Measured properties

| formula | density [g/cm³], lab-measured |
|---|---|
| Pu5Ir3 (I4/mcm, W5Si3 type, X-ray density) | 17.18 |
| Rb2Mn3S4 (Ibam, orthorhombic, Cs2Mn3S4 type) | 3.42 |
| NbS2Cl2 (C2/m, monoclinic, X-ray density) | 3.45 |
| Li8Zr3Si5O20 | 4.02 |
| K2MgCa2(SO4)4(H2O)2 (polyhalite, printed as specific gravity) | 2.78 |
| Al(H2PO4)3 (powder, 298 K) | 2.19 |
| CuAgPbBi4Se8 (luxembourgite, calculated from X-ray cell) | 8 |
| K2GeSe4 (monoclinic, X-ray density) | 3.65 |
| B(OH)3 (P-1, sassolite, from X-ray cell) | 1.48 |
| WO3 (specific gravity) | 7.16 |
| S (yellow, orthorhombic) | 2.07 |
| Au (Fm-3m, fcc, solid near the melting point) | 18.474 |
| SiO2 (alpha-quartz, bulk density, 298 K) | 2.6485 |
| GdH2 | 7.08 |
| AlTh (C2221, calculated from measured cell) | 8.11 |
| Yb2O3 | 9.175 |
| CuMnO2 (C2/m, crednerite, calculated from cell) | 5.49 |
| Cu3TmTe3 (P-3, trigonal, directly measured, not X-ray) | 7.43 |
| Pt0.647Ir0.353 | 21.79 |
| Cu7.38Mn4Sn12S32 (cubic) | 4.611 |
| NaAl3(PO4)2(OH)4 (brazilianite, specific gravity) | 2.99 |
| Co2SiO4 (Fd-3m, spinel) | 5.17 |
| CaMnSi2O6 (C2/c, johannsenite, from X-ray cell) | 3.522 |
| Ag8SbTe2S3 (benleonardite, calculated from X-ray cell) | 7.76 |
| (CaO)3(Al2O3)(CaCl2)(H2O)10 (α) | 2.03 |
| RbBa2GeS4Cl (monoclinic, calculated from X-ray cell) | 3.878 |
| ZnCO3 (smithsonite, specific gravity of mineral) | 4.43 |
| PH4Br (288 K) | 2.292 |
| Ag0.9Pd0.1 | 10.6 |
| TiB2 (hexagonal) | 4.45 |
| Na4MgV10O28(H2O)24 (huemulite) | 2.39 |
| VBr3(H2O)6 (P21/c) | 2.48 |